## Y3Fe5O12 (Ia-3d, garnet, along [100], 78 K)
Experimental results
saturation magnetostriction: -0.7 10⁻⁶

## Fe0.83Ga0.17 (bcc, along [100])
Experimental results
saturation magnetostriction: 207 10⁻⁶

## Co90Fe10 (film, 20 Å thick)
Experimental results
saturation magnetostriction: 2 10⁻⁶

## Co0.23Fe0.77 (approximate composition, typical value, along [111])
Experimental results
saturation magnetostriction: 8 10⁻⁶

## Tb0.6Dy0.4 (P63/mmc, hcp, under 4.4 MPa axial prestress, along b, 77 K)
Experimental results
saturation magnetostriction: 6300 10⁻⁶

## Ni0.8015Fe0.1678W0.0307 (along [111])
Experimental results
saturation magnetostriction: 0.63 10⁻⁶

## Co0.7Fe0.3 (along [111])
Experimental results
saturation magnetostriction: 70 10⁻⁶

## Ni (Fm-3m, polycrystal, fcc, 298 K)
Experimental results
saturation magnetostriction: -34 10⁻⁶

## Ni0.482Fe0.518 (furnace cooled, more nearly disordered, along [100], 298 K)
Experimental results
saturation magnetostriction: 6.4 10⁻⁶

## FeCo (polycrystal, atomically disordered (quenched, possibly partial order))
Experimental results
saturation magnetostriction: 65 10⁻⁶

## Ni (along [100], 298 K)
Experimental results
saturation magnetostriction: -50.8 10⁻⁶

## Fe80B20 (amorphous, 298 K)
Experimental results
saturation magnetostriction: 35 10⁻⁶

## Y3Fe4GaO12 (garnet, along [111])
Experimental results
saturation magnetostriction: -1 10⁻⁶

## Eu3Fe5O12 (Ia-3d, garnet, along [100], 78 K)
Experimental results
saturation magnetostriction: 86 10⁻⁶

## Fe72Ru6Si6B16 (amorphous, melt-quenched ribbon, 298 K)
Experimental results
saturation magnetostriction: 25.2 10⁻⁶

## Fe62Ni16Si8B14 (amorphous)
Experimental results
saturation magnetostriction: 10 10⁻⁶

## Fe80B15Si5 (amorphous)
Experimental results
saturation magnetostriction: 30 10⁻⁶

## FeCo (Pm-3m, CsCl type, ordered, approximate, along [100], 298 K)
Experimental results
saturation magnetostriction: 140 10⁻⁶

## Fe (along [100], 298 K)
Experimental results
saturation magnetostriction: 22 10⁻⁶

## Co0.689Fe0.311 (polycrystal, in a field of 1.12e5 A/m; composition converted from wt%)
Experimental results
saturation magnetostriction: 130 10⁻⁶

## Li0.5Fe2.5O4 (along [111])
Experimental results
saturation magnetostriction: 4 10⁻⁶

## Ni93.2Co0.5Mn6.0 (polycrystal, slowly cooled, ordered, 290 K)
Experimental results
saturation magnetostriction: -18.5 10⁻⁶

## Fe0.80P0.13C0.07 (amorphous, ribbon, average over field and observation directions, at 20 kOe)
Experimental results
saturation magnetostriction: 31 10⁻⁶

## MnFe2O4 (along [111], 150 K)
Experimental results
saturation magnetostriction: 15 10⁻⁶